Experimental results

Researchers measured ZrS2 (298 K) and found that its formation enthalpy is -138 kcal/mol.
Researchers measured CaMg(CO3)2 (298 K) and found that its formation enthalpy is -556 kcal/mol.
Researchers measured WB (298 K) and found that its formation enthalpy is -17 kcal/mol.
When Mg(OH)2 (amorphous, precipitate, 298 K) is measured, the formation enthalpy is -220 kcal/mol.
Researchers measured ErI3 (β, 298 K) and found that its formation enthalpy is -140 kcal/mol.
Researchers measured NbO2 (deformed rutile, third-law analysis of data at 1673-1823 K, 298.15 K) and found that its formation enthalpy is -190 kcal/mol.
Researchers measured NiBr2 (298 K) and found that its formation enthalpy is -52 kcal/mol.
Researchers measured H3PO3 (298 K) and found that its formation enthalpy is -232 kcal/mol.
When Ca2SiO4 (γ, 298 K) is measured, the formation enthalpy is -554 kcal/mol.
Researchers measured AgBr (stable final state of precipitate) and found that its formation enthalpy is -23 kcal/mol.
When K2S (298 K) is measured, the formation enthalpy is -88 kcal/mol.
When BaTiO3 (298 K) is measured, the formation enthalpy is -398 kcal/mol.
Researchers measured HgI2 (298 K) and found that its formation enthalpy is -25 kcal/mol.
Researchers measured RbCl (Fm-3m, NaCl structure, 298 K) and found that its formation enthalpy is -103 kcal/mol.
Researchers measured Ni2Si (298 K) and found that its formation enthalpy is -36 kcal/mol.
When NiS (298 K) is measured, the formation enthalpy is -22 kcal/mol.
Researchers measured BeSO4 (α, tetragonal, 298 K) and found that its formation enthalpy is -288 kcal/mol.
When AgCl is measured, the formation enthalpy is -29 kcal/mol.
Researchers measured Sc2O3 (298 K) and found that its formation enthalpy is -455 kcal/mol.
When LiClO3 (298 K) is measured, the formation enthalpy is -88 kcal/mol.
Researchers measured TiF3 (298 K) and found that its formation enthalpy is -335 kcal/mol.
When Li2SiO3 (298 K) is measured, the formation enthalpy is -390 kcal/mol.
Researchers measured UO3(H2O) (298 K) and found that its formation enthalpy is -375 kcal/mol.
Researchers measured CuN3 and found that its formation enthalpy is 67 kcal/mol.
Researchers measured GeO2 (quartz type) and found that its formation enthalpy is -132 kcal/mol.
When Cu5FeS4 (298 K) is measured, the formation enthalpy is -91 kcal/mol.
Researchers measured MnSi (298 K) and found that its formation enthalpy is -14 kcal/mol.
When P3N3Cl6 (relative to white phosphorus) is measured, the formation enthalpy is -194 kcal/mol.
Researchers measured NaN3 and found that its formation enthalpy is 5.2 kcal/mol.
When NOClO4 (solid) is measured, the formation enthalpy is -42 kcal/mol.
Researchers measured RbF(H2O)0.333 (298 K) and found that its formation enthalpy is -156 kcal/mol.
Researchers measured La2(SeO4)3 (298 K) and found that its formation enthalpy is -688 kcal/mol.